GdN was studied experimentally, and its unit cell equals a = 4.98 Å.

As measured, NaAlSi2O6 (keatite type) is found to have a unit cell of a = 7.483 Å, c = 9.629 Å.

CoCr2O4 (cubic) was studied experimentally, and its unit cell equals a = 8.319 Å.

PtAs2 (Pa-3, sperrylite) was studied experimentally, and its unit cell equals a = 6 Å.

Hf0.969Zr0.031 (high-temperature phase, not the room-temperature hexagonal form, 2393 K) was studied experimentally, and its unit cell equals a = 3.62 Å.

As measured, NbN (Fm-3m, B1) is found to have a unit cell of a = 4.375 Å.

As measured, NOTaF6 (cubic) is found to have a unit cell of a = 10.22 Å.

Cu (Fm-3m, fcc, not marked as room temperature, probably low temperature) was studied experimentally, and its unit cell equals a = 3.603 Å.